{"formula": "ThN (for Th-N)", "source": "experimental", "bond length [Å]": 2.58}
{"formula": "Fe3(PO4)2(H2O)4 (ludlamite, water H2O(5), first H, for O-H, 4.2 K)", "source": "experimental", "bond length [Å]": 1.03}
{"formula": "CrO2 (P42/mnm, rutile, four longer bonds of the octahedron, for Cr-O)", "source": "experimental", "bond length [Å]": 1.918}
{"formula": "CdSe (F-43m, zincblende, for Cd-Se, 300 K)", "source": "experimental", "bond length [Å]": 2.63}